compound & method & solid solubility [per cm³] \\
\hline
SiC ((0001) face, for B, 2573 K) & experiment & 1.5e+20 \\
SiC (P63mc, (0001) face, 6H, carbon face, for P, 2073 K) & experiment & 4.8e+18 \\
Si (at the melting point, for N, 1683 K) & experiment & 4.5e+15 \\
Ge (moderately dislocated (1e3 cm-2), grown under hydrogen in SiO2 crucible, for Cu, 673 K) & experiment & 8.2e+11 \\
Si (bulk silicon, for Au, 873 K) & experiment & 3e+13 \\
Si (maximum, for Sb) & experiment & 6.8e+19 \\
InAs (Zn and S co-doped, Zn/S = 1:3, for Zn + S, 1173 K) & experiment & 1.15e+21 \\
SiC (maximum, grown by modified Lely method, for N) & experiment & 5e+20 \\
Si (doped with 8e13 cm-3 P, for Mn, 1311 K) & experiment & 8.6e+14 \\
Ge (maximum, for As) & experiment & 8.1e+19 \\
Ge (maximum, for P) & experiment & 2e+20 \\
Si (compared with N solubility at melting point, for O) & experiment & 2.8e+18 \\
SiC (diffusion experiment, for Be, 2573 K) & experiment & 5e+19 \\
Si (for Er, 1173 K) & experiment & 3e+16 \\
Ge (maximum, for Te, 1113 K) & experiment & 6.3e+18 \\
Si (for Fe, 1373 K) & experiment & 3e+15 \\